[measured] Mg3La (Fm-3m, BiF3 type): unit cell = a = 7.47 Å
[measured] Tb2Co2Ga (Mo2NiB2 type): unit cell = a = 5.41 Å, b = 8.4 Å, c = 4.09 Å